{"formula": "C (P63/mmc, graphite, crystal density, 293 K)", "source": "experimental", "density [g/cm³]": 2.27}
{"formula": "In (tetragonal, 293 K)", "source": "experimental", "density [g/cm³]": 7.28}
{"formula": "WSe2", "source": "experimental", "density [g/cm³]": 9.32}
{"formula": "C (Fd-3m, diamond, specific gravity, coarsely rounded)", "source": "experimental", "density [g/cm³]": 3.5}
{"formula": "UO2 (pitchblende)", "source": "experimental", "density [g/cm³]": 10.97}
{"formula": "CaCu(VO4)(OH) (P212121, tangeite, calculated from X-ray cell)", "source": "experimental", "density [g/cm³]": 3.82}
{"formula": "Pb3GeO2(OH)2(SO4)2 (Pnma, itoite, calculated from X-ray cell)", "source": "experimental", "density [g/cm³]": 6.67}
{"formula": "Li2MnSnS4 (α, orthorhombic, X-ray density)", "source": "experimental", "density [g/cm³]": 2.981}